{"formula": "Sm2S3 (I-43d, Th3P4 type, for Sm-S)", "source": "lab-measured", "bond length [Å]": 2.954}
{"formula": "Li2O (antifluorite, for Li-O)", "source": "lab-measured", "bond length [Å]": 2}
{"formula": "Pb (Fm-3m, fcc, listed as at melting point, for Pb-Pb)", "source": "lab-measured", "bond length [Å]": 3.5}
{"formula": "SrUO4 (R-3m, α, rhombohedral, shortest U-O bond, for U-O)", "source": "lab-measured", "bond length [Å]": 1.91}
{"formula": "HfS3 (P21/m, ZrSe3 type, monoclinic, shortest anion-anion pair, for S-S)", "source": "lab-measured", "bond length [Å]": 2.102}
{"formula": "Sc (P63/mmc, α, hcp, for Sc-Sc, 298 K)", "source": "lab-measured", "bond length [Å]": 3.252}
{"formula": "N2O5 (P63/mmc, within NO2+ ion, for N-O)", "source": "lab-measured", "bond length [Å]": 1.154}
{"formula": "ThSiO4 (I41/amd, thorite (zircon type), for Si-O)", "source": "lab-measured", "bond length [Å]": 1.63}